GaSb
Band gap: 0.7 eV

PbSb
Band gap: 0 eV